composition, source, superconducting temperature [K]
EuBa2Cu3O7 (Eu-123), experimental, 95
FeSe (tetragonal β), experimental, 8
Nb (bcc), experimental, 9.3
Nd0.8Sr0.2OFeAs (approximate Sr content), experimental, 14
NbSe2, experimental, 6.7
"YBa2Cu3O7 (orthorhombic, maximum Tc)", experimental, 93
"Sn0.9Cu0.1 (amorphous, film)", experimental, 6.8
"NbN (Fm-3m, rock salt)", experimental, 15
Bi1.7Pb0.3Sr2Ca2Cu3O10, experimental, 106
"Nb0.062Mo0.251Re0.202Ru0.374Rh0.110 (P63/mmc, hcp)", experimental, 6.5
MnU6 (D2_c), experimental, 2.3
"Nb3Al (Pm-3n, A15, highest reported, composition may deviate from 3:1)", experimental, 19
TaC0.83 (disordered carbon vacancies), experimental, 1.5
"Tl2Ba2CaCu2O8 (film, 2212, from MOCVD precursor)", experimental, 100
Ir4Si10Y5 (Co4Sc5Si10 type (tP38)), experimental, 3.1
Nb3Sn (maximum value), experimental, 18
Al, experimental, 1.2
Bi2Sr2Ca2Cu3O10 (2223), experimental, 108
YbC6 (first stage), experimental, 6.5
UBe13, experimental, 0.8
YBa2Cu3O7, experimental, 92
"YBa2Cu3O6.6 (approximate, sample with better chain oxygen ordering)", experimental, 63
"YbBa2Cu3O7 (Pmmm, ceramic, orthorhombic YBa2Cu3O7 type, zero resistance)", experimental, 88
"Ti0.51Zr0.30Nb0.19 (cast, deformed, annealed 0.5 h at 900 C, deformed again)", experimental, 6.4